Reported measurements

composition, source, defect level below the conduction band [meV]
"GaN (donor, N site, for O)", experimental, 33.5
"Si (donor, ground state, for Sb)", experimental, 42.5
"Ga2O3 (C2/m, film, 1.9e+17 carriers per cm³, β, donor, doping-dependent activation energy, for Si)", experimental, 31.2
"Ge (donor, ground state A1, for Bi)", experimental, 12
"Hg0.61Cd0.39Te (film, donor, As on cation site, ion-implanted and annealed, approximate, for As)", experimental, 8.5
"Si (double donor, ionized pair (+/2+), for sulfur pair)", experimental, 370.5
"Si (donor, approximate, for Sb)", experimental, 40
"SiC (P63mc, 6H, donor, hexagonal (h) C site, for N)", experimental, 81
"InP (film, Fe2+/Fe3+ transition, trap E1 ascribed to iron, OMVPE, undoped n-type, for Fe)", experimental, 580
"Si (donor, optical ionisation energy, for P)", experimental, 45.59
"GaAs (donor on Ga site, ground state, for Si)", experimental, 5.85
"GaN (donor, dilute limit, for Si)", experimental, 27
"SiC (P63mc, film, 4H, donor, hexagonal C site, total N 3e15 cm-3, for N)", experimental, 59
"ZnO (donor, Ga on Zn site, for Ga)", experimental, 54.5
"ZnO (donor, Zn site, for In)", experimental, 63
"GaAs (donor on As site, ground state, for Se)", experimental, 5.89
"AlN (deep donor, Si on Al site, for Si)", experimental, 250
"GaN (donor, layer on freestanding GaN, for O)", experimental, 32.6
"Si (donor, valley-orbit split excited 1s(E) state, for As)", experimental, 31.2
"Si (donor, Nd 7.4e15 cm-3, for Sb)", experimental, 42.59
"Si (donor, optical ionisation energy, for As)", experimental, 53.76
"SiC (P63mc, 4H, donor, cubic Si site, for P)", experimental, 120
GaP (for Si), experimental, 83
"Si (donor, ground state 1s(E+T2), for Li)", experimental, 33.02
"SiC (F-43m, 3C, donor, C site, from donor-acceptor pair spectra, for N)", experimental, 53
"SiC (R3m, 15R, donor, cubic site, for N)", experimental, 112
"Si (donor, neutral, substitutional, 1s(A1) ground state, for P, 10 K)", experimental, 45.58
"CdS (donor, for F)", experimental, 35.1
"Si (donor, ground state 1s(A1), for Sb)", experimental, 42.68
"SiC (P63mc, 6H, donor, quasi-cubic k2 site, tentative assignment, thermal emission activation energy, for V)", experimental, 1655
"Si (neutral pair donor, 0/+, 1s(A1+) ground state, for Se-Se pair)", experimental, 206.44
"SiC (6H, k1, k2 sites, thermal activation energy, tentative assignment, for Z1/Z2 center, 150 to 320 K)", experimental, 625